Reported measurements

## Os (194 K)
Experimental results
thermal conductivity: 91 W/(m K)

## AlN (film, approximate, thin film)
Experimental results
thermal conductivity: 3 W/(m K)

## Th (1000 K)
Experimental results
thermal conductivity: 58 W/(m K)

## GaN (film, 2.5 um thick MOCVD film on sapphire, 298 K)
Experimental results
thermal conductivity: 128 W/(m K)

## Pb (173 K)
Experimental results
thermal conductivity: 36 W/(m K)

## SiC (298 K)
Experimental results
thermal conductivity: 168 W/(m K)

## Mg (99.6% pure, 273.15 K)
Experimental results
thermal conductivity: 144 W/(m K)

## ZrSiO4 (ceramic, zircon, 1273 K)
Experimental results
thermal conductivity: 4.2 W/(m K)

## K2.5Bi8.5Se14 (298 K)
Experimental results
thermal conductivity: 1.2 W/(m K)

## Pt
Experimental results
thermal conductivity: 78 W/(m K)

## Y2O3 (cubic, undoped)
Experimental results
thermal conductivity: 13 W/(m K)

## Zr (400 K)
Experimental results
thermal conductivity: 22 W/(m K)

## Cu (under normal conditions)
Experimental results
thermal conductivity: 401 W/(m K)

## Cu (1300 K)
Experimental results
thermal conductivity: 322 W/(m K)

## Bi1.8Sb0.2Te2.7Se0.3 (298 K)
Experimental results
thermal conductivity: 1.4 W/(m K)

## Eu8Ga16Ge30 (Pm-3n, type I clathrate, lattice part, 10 K)
Experimental results
thermal conductivity: 0.22 W/(m K)